[lab-measured] Si ((111) face, H-terminated p-Si, with Hg): Schottky barrier for holes = 0.82 eV
[lab-measured] Si (thick diode, with Ag): Schottky barrier for holes = 0.47 eV
[lab-measured] Si (p-type, with Cu): Schottky barrier for holes = 0.51 eV
[lab-measured] Si (p-type, with RhSi): Schottky barrier for holes = 0.33 eV
[lab-measured] AlAs (interface Fermi level relative to valence-band maximum, with Au): Schottky barrier for holes = 0.96 eV
[lab-measured] ZrO2 ((001) face, cubic, yttria-stabilised, no interlayer, with Ni): Schottky barrier for holes = 2.6 eV
[lab-measured] InP ((100) face, p-type, chemically etched surface, with Co, 300 K): Schottky barrier for holes = 0.78 eV
[lab-measured] GaN (p-type, Al/Ti bilayer contact, before annealing, with Ti): Schottky barrier for holes = 2.08 eV
[lab-measured] GaAs ((100) face, 8e+16 carriers per cm³, p-type, clean oxide-free interface, image force corrected, with Al): Schottky barrier for holes = 0.61 eV
[lab-measured] InP ((100) face, p-type, chemically etched surface, with Ag, 300 K): Schottky barrier for holes = 0.78 eV
[lab-measured] GaP ((100) face, p-type, chemically etched surface, with Al, 300 K): Schottky barrier for holes = 1.25 eV
[lab-measured] HgI2 (with Pd): Schottky barrier for holes = 1.05 eV
[lab-measured] Si (p-type, with La): Schottky barrier for holes = 0.7 eV
[lab-measured] GaAs (typical value, clean interface, zero field, with Ag, 300 K): Schottky barrier for holes = 0.63 eV
[lab-measured] Si (p-type Si, usual value; regions of higher barrier coexisted, with PtSi): Schottky barrier for holes = 0.24 eV
[lab-measured] Si (p-type, with Pd2Si): Schottky barrier for holes = 0.355 eV
[lab-measured] Si (with Pb, 300 K): Schottky barrier for holes = 0.55 eV
[lab-measured] SiC (P63mc, 3e+15 carriers per cm³, 4H, p-type, with Ni, 300 K): Schottky barrier for holes = 1.43 eV
[lab-measured] GaP ((110) face, laterally homogeneous, image-force corrected, with In): Schottky barrier for holes = 1.04 eV
[lab-measured] GaN (p-type, ion sputtered and annealed, with Au): Schottky barrier for holes = 1.21 eV
[lab-measured] Si ((111) face, p-type, epitaxial type B, tentatively 7-fold interface, with CoSi2): Schottky barrier for holes = 0.7 eV
[lab-measured] InP ((100) face, p-type, chemically etched surface, with Co, 300 K): Schottky barrier for holes = 0.81 eV
[lab-measured] Si (p-type, same on (111) and (100), with Cu): Schottky barrier for holes = 0.5 eV
[lab-measured] Si (p-type Si, with Ti): Schottky barrier for holes = 0.61 eV
[lab-measured] Si ((111) face, H-terminated p-Si, with Hg): Schottky barrier for holes = 0.8 eV
[lab-measured] Si ((111) face, p-type, hydrogen-terminated interface (H-1x1), extrapolated to image-force ideality factor, with Pb, 298 K): Schottky barrier for holes = 0.71 eV
[lab-measured] Si (p-type Si, with Pd2Si): Schottky barrier for holes = 0.37 eV
[lab-measured] GaN (chemically cleaned, air-exposed surface, with Ni): Schottky barrier for holes = 2.4 eV
[lab-measured] Se (amorphous, with Au): Schottky barrier for holes = 0.85 eV
[lab-measured] SiC (P63mc, (0001) face, 4H, p-type, with Ti): Schottky barrier for holes = 2.07 eV
[lab-measured] GaN (p-type, with Ni): Schottky barrier for holes = 2 eV
[lab-measured] BN (p-type, chemically etched surface, with Au, 300 K): Schottky barrier for holes = 3.1 eV